Measured properties

- Ca2Fe(OH)6(CO3)0.5(H2O)3.1 (R-3c, monocarboferrite): density (lab-measured) 2.2 g/cm³
- Po (293 K): density (lab-measured) 9.2 g/cm³
- PrSi2: density (lab-measured) 5.6 g/cm³
- NiAs (P63/mmc, nickeline, specific gravity of mineral): density (lab-measured) 7.5 g/cm³
- Cu13La5Se14 (orthorhombic, Cu13La5Se14 type): density (lab-measured) 6.5 g/cm³
- NaAlSi3O8 (albite, triclinic, 298 K): density (lab-measured) 2.6 g/cm³
- Tc (P63/mmc, hcp, 293 K): density (lab-measured) 12 g/cm³
- MoB: density (lab-measured) 8.3 g/cm³